composition, source, core-level binding energy [eV]
"Li4SiO4 (Li 1s, main peak (78% of intensity), crystalline, C 1s at 284.8 eV, for Li)", measured, 55.1
"KBrO3 (powder, 2p3/2, relative to vacuum, charging-corrected with C 1s = 290.0 eV, for K)", measured, 297.3
"Fe (2p3/2, relative to Fermi level, for Fe)", measured, 706.8
"Na (2p3/2, relative to Fermi level, for Na)", measured, 30.5
"Pd(OH)4 (3d5/2, for Pd)", measured, 338.55
"Yb (4s, for Yb)", measured, 487
"NH4NO3 (solid, 1s, ammonium nitrogen, for N)", measured, 402
"(Al0.50Ga0.50)2O3 (film, 2p3/2, for Ga)", measured, 1118.1
"TiO2 (Ti 2p3/2, C 1s = 284.6 eV, surface oxide on Ti+BN heated at 1000 °C, for Ti)", measured, 458.97
"Zn (3s, for Zn)", measured, 139.8
"Na2MoO4 (1s, C 1s = 285.0 eV reference, for Na)", measured, 1071.9
"ZnO (1s, C 1s reference 285.0 eV, for O)", measured, 530.5